Laboratory data

According to lab measurements, B2O3 (amorphous, 291 to 298 K) has a density of 1.8 g/cm³. According to lab measurements, MgSiO3 (clinoenstatite) has a density of 3.2 g/cm³. According to lab measurements, Sr(NO2)2(H2O) (273 K) has a density of 2.4 g/cm³. In the laboratory, ThO2 (cubic, theoretical (fully dense)) shows a density of 10 g/cm³. In the laboratory, Pb14.6Sb14.4O0.2S36 (chovanite, monoclinic) shows a density of 5.9 g/cm³. According to lab measurements, NiPdCl6(H2O)6 has a density of 2.4 g/cm³. According to lab measurements, MgAlBO4 (sinhalite, specific gravity, natural crystal containing some iron) has a density of 3.5 g/cm³. In the laboratory, LaCrO3 (theoretical full density) shows a density of 6.7 g/cm³. In the laboratory, Y2Si2O7 (keiviite, monoclinic, thortveitite group) shows a density of 4 g/cm³. In the laboratory, SiO2 (quartz, given as specific gravity) shows a density of 2.7 g/cm³. In the laboratory, PbBi2S4 (Pnma, galenobismutite) shows a density of 7 g/cm³. In the laboratory, K4Ce(SO4)4(H2O)3 (298 K) shows a density of 2.7 g/cm³. In the laboratory, CdSO4(H2O)7 (given as specific gravity) shows a density of 2.4 g/cm³. In the laboratory, Ca2B6O11(H2O)5 (colemanite) shows a density of 2.4 g/cm³. According to lab measurements, LuPO4 (I41/amd) has a density of 6.5 g/cm³. In the laboratory, FeSiO3 (ferrosilite, 298 K) shows a density of 4 g/cm³. According to lab measurements, Na12Ca12Mg11(AlO2)59(SiO2)133(H2O)235 (Fd-3m, faujasite, typical hydrated composition, cations vary) has a density of 1.9 g/cm³. In the laboratory, Ca (293 K) shows a density of 1.6 g/cm³. In the laboratory, FeAl2(PO4)2(OH)2(H2O)6 (vauxite) shows a density of 2.4 g/cm³. According to lab measurements, Ta (298 K) has a density of 16 g/cm³. According to lab measurements, Li8TiAs4 (tetragonal Li3Bi-type superstructure, X-ray density) has a density of 3 g/cm³. In the laboratory, Mn (cubic, 298 K) shows a density of 7.4 g/cm³. In the laboratory, BaS (cubic, theoretical density) shows a density of 4.3 g/cm³. In the laboratory, W (Pm-3n, A15, 293 K) shows a density of 19 g/cm³. In the laboratory, B(OH)3 (P-1, sassolite, from X-ray cell) shows a density of 1.5 g/cm³. In the laboratory, ZnS (P63mc, wurtzite, artificial material) shows a density of 4.1 g/cm³. According to lab measurements, Tb has a density of 8.2 g/cm³. In the laboratory, VS shows a density of 4.9 g/cm³. In the laboratory, Nd3Si1.25Se7 (hexagonal) shows a density of 5.9 g/cm³. In the laboratory, Si (bulk silicon) shows a density of 2.3 g/cm³. According to lab measurements, Ag1.5Cu0.5Se (Fm-3m, fcc, 573 K) has a density of 7.9 g/cm³. According to lab measurements, CsZnHoSe3 (orthorhombic, X-ray density from lattice parameters, 153 K) has a density of 5.6 g/cm³.